Experiment gives KCl (from measured expansion, compressibility, heat capacity, 298 K) a Grüneisen parameter of 1.6.